Laboratory data

compound	electron mobility (experimental) [cm²/(V s)]
Si (diamond, drift, 300 K)	1350
Mg2Si0.4Sn0.6 (polycrystal, 2.4e+20 carriers per cm³, n-type, Sb-doped x=0.036, Mg 2.08, 298 K)	42
GaAs (high-purity, undoped)	8500
GaAs (film, 4e+14 carriers per cm³, epitaxial, grown by MBE, 77 K)	110000
SiC (F-43m, zincblende)	510
Cu (Hall, 298 K)	33
In0.45Ga0.55Sb (film, 2e+15 carriers per cm³, n-type LPE layer, temperature not stated in table)	12200
Ge (relatively pure sample, 300 K)	3800
TiO2 (approximate, 298 K)	0.2
Ge0.07GaN (P63mc, film, 1.6e+16 carriers per cm³, wurtzite, n-type, polycrystalline, sputtered at 100 C, 120 W, Hall)	33
SiC (4H)	650
FeSi2 (β, n-type, 300 K)	2